{"formula": "Cr (fitted where Cv is about half the Dulong-Petit value, calorimetric)", "source": "experimental", "Debye temperature [K]": 460}
{"formula": "Er (calorimetric)", "source": "experimental", "Debye temperature [K]": 165}
{"formula": "Fe5Si3", "source": "experimental", "Debye temperature [K]": 418}
{"formula": "Cu3AsSe4 (sphalerite)", "source": "experimental", "Debye temperature [K]": 169}
{"formula": "Al70Pd21Mn9 (icosahedral quasicrystal, from T^3 coefficient, calorimetric)", "source": "experimental", "Debye temperature [K]": 467}
{"formula": "FeSi", "source": "experimental", "Debye temperature [K]": 638}
{"formula": "Be (P63/mmc, hcp, elastic, 0 K)", "source": "experimental", "Debye temperature [K]": 1460}
{"formula": "Sn (Fd-3m, gray, calorimetric)", "source": "experimental", "Debye temperature [K]": 260}
{"formula": "Pd", "source": "experimental", "Debye temperature [K]": 274}
{"formula": "CaF2 (mean value fitted over the temperature range, calorimetric, 17 to 328 K)", "source": "experimental", "Debye temperature [K]": 474}
{"formula": "Ni (Fm-3m, fcc, elastic, 0 K)", "source": "experimental", "Debye temperature [K]": 472}
{"formula": "Na (Debye fit where cv is half the Dulong-Petit value, calorimetric)", "source": "experimental", "Debye temperature [K]": 150}